Laboratory data

Ni (enthalpy of atomization at 300 K, 300 K) | lab-measured | cohesive energy 102 kcal/mol
Ca (enthalpy of sublimation) | lab-measured | cohesive energy 42.2 kcal/mol
K | lab-measured | cohesive energy 21.5 kcal/mol
Mg (heat of sublimation to atoms at 25 C, 298 K) | lab-measured | cohesive energy 35.6 kcal/mol
Si (heat of atomization) | lab-measured | cohesive energy 107.4 kcal/mol
W (0 K) | lab-measured | cohesive energy 200 kcal/mol
Fe (α, sublimation enthalpy at 298 K, 298 K) | lab-measured | cohesive energy 96.7 kcal/mol
Ta (Im-3m, A2, heat of sublimation at 298 K, 298 K) | lab-measured | cohesive energy 186.8 kcal/mol
In (face-centered tetragonal, heat of sublimation) | lab-measured | cohesive energy 57.3 kcal/mol
Ag (sublimation energy to atomic vapour) | lab-measured | cohesive energy 69.12 kcal/mol
Zn (P63/mmc, hcp, enthalpy of atomization, 298 K) | lab-measured | cohesive energy 31.2 kcal/mol
Bi (heat of sublimation) | lab-measured | cohesive energy 49.95 kcal/mol
Os (enthalpy of atomisation at 298 K, 298 K) | lab-measured | cohesive energy 187 kcal/mol
Sr (heat of sublimation, 0 K) | lab-measured | cohesive energy 39 kcal/mol
Au (heat of sublimation, approximate) | lab-measured | cohesive energy 92 kcal/mol
In (heat of atomization, 300 K) | lab-measured | cohesive energy 58 kcal/mol